Measured properties

NdHo3S6 (monoclinic, unique axis c (gamma angle given)) by measurement -> unit cell a = 10.95 Å, b = 11.25 Å, c = 3.97 Å